Values from experiment

Task: give the experimental result for TlGa(SO4)2(H2O)12 (alum).
Answer: density 2.5 g/cm³

Task: give the experimental result for Au (fcc, given as specific gravity).
Answer: density 19 g/cm³

Q: What density has been measured for Bi2Te3 (R-3m, trigonal)?
A: 7.9 g/cm³.

Task: give the experimental result for (NH4)6TeMo6O24(H2O)7 (orthorhombic).
Answer: density 2.8 g/cm³